Values from experiment

| compound | refractive index, lab-measured |
|---|---|
| PbO (yellow orthorhombic, middle principal value) | 2.6 |
| MgSO4(H2O)7 (at 589 nm, least principal value, 298 K) | 1.4 |
| PbMoO4 (at 589 nm, greatest principal value) | 2.4 |
| Ca(B(OH)4)2 (P-1, at 589 nm, frolovite, greatest principal value) | 1.6 |
| C (Fd-3m, diamond, zero pressure) | 2.4 |
| MgO (at 3000 nm) | 1.7 |
| Al2O3 (at 8.834e+06 nm, alumina, millimetre-wave at 33.9 GHz) | 3.1 |
| LiNdP4O12 (monoclinic, along a) | 1.6 |